Values from experiment

According to lab measurements, Ti3SiC2 (312 MAX phase) has a Poisson's ratio of 0.2.
According to lab measurements, Dy (polycrystal, 300 K) has a Poisson's ratio of 0.27.
According to lab measurements, KI (Fm-3m, rock salt, from stiffness constants, along [100]) has a Poisson's ratio of 0.14.
In the laboratory, Ge (Fd-3m, diamond, 300 K) shows a Poisson's ratio of 0.26.
According to lab measurements, Cu (cold drawn) has a Poisson's ratio of 0.364.
According to lab measurements, Ge (296 K) has a Poisson's ratio of 0.26.
In the laboratory, Pr (298 K) shows a Poisson's ratio of 0.3.
In the laboratory, Ag (fcc, annealed) shows a Poisson's ratio of 0.37.
In the laboratory, Ti (polycrystal, commercially pure, 99.5% Ti, wrought, 298 K) shows a Poisson's ratio of 0.34.
According to lab measurements, Al2O3 (ceramic, 99% alumina ceramic, density 3.83 g/cm3, 300 K) has a Poisson's ratio of 0.24.
According to lab measurements, CaMg(CO3)2 (trigonal, Hill average from measured single-crystal stiffnesses, 298 K) has a Poisson's ratio of 0.292.
According to lab measurements, Ni (commercially pure nickel (Ni 200), 299 K) has a Poisson's ratio of 0.29.